Laboratory data

Task: give the experimental result for Na1.8Ca0.1Fe4.6Mg0.3Si8O22(OH)2 (amphibole, relative to Fe; octahedral Fe3+, for Fe, 298 K).
Answer: isomer shift 0.4 mm/s

Task: give the experimental result for Al2O3 (corundum, Fe3+ dopant in Al2O3, relative to Fe foil, for Fe).
Answer: isomer shift 0.3 mm/s

Task: give the experimental result for NaTaO3 (powder, relative to Ta metal absorber, for Ta, 298 K).
Answer: isomer shift -13.26 mm/s

Task: give the experimental result for Fe (Im-3m, powder, bcc, against alpha-Fe; component in ball-milled powder mixture, for Fe, 298 K).
Answer: isomer shift 0 mm/s

Task: give the experimental result for KICl2(H2O) (127I, relative to ZnTe, for I).
Answer: isomer shift -0.58 mm/s

Q: What isomer shift has been measured for SnF2 (orthorhombic, relative to SnO2, for Sn)?
A: 3.2 mm/s.

Task: give the experimental result for FeS2 (Pa-3, pyrite, relative to alpha-Fe; pyrite in untreated coal, for Fe).
Answer: isomer shift 0.27 mm/s

Task: give the experimental result for CsI (129I, relative to CuI, for I).
Answer: isomer shift 0.03 mm/s